Values from experiment

Experiments find that AuIn2 (Fm-3m, C1 (CaF2 type)) has a superconducting temperature of 0.2 K. Experiments find that YBa2Cu3O7 (slightly oxygen deficient, O7-delta with delta 0.05-0.20) has a superconducting temperature of 90 K. Experiments find that SbNb5Se9 (powder, in 100 G field) has a superconducting temperature of 6 K. Experiments find that Bi2Sr2CaCu2O8 (doping-dependent, sample with 38 meV gap) has a superconducting temperature of 95 K.